Ta2Re3 has a band gap of 0 eV. It is a metal. For Zr5Re24, the band gap is zero. Re6Se8Cl2's band gap is 1.58 eV. Mo3Re is a metal (E_g = 0 eV).